compound	microindentation hardness (lab-measured) [GPa]
Fe35Ni25Co15Cr20Al5 (polycrystal, fcc, as-cast)	2
Mg2Si (Fm-3m, 298 K)	5.36
CoB (load 0.5 N, 298 K)	11.3
TiC	29.43
CdSnAs2 (I-42d, chalcopyrite)	4
Si (Fd-3m, diamond structure)	11.27
RuB2 (298 K)	22.2
CrSi2 (load 0.5 N, 293 K)	11.3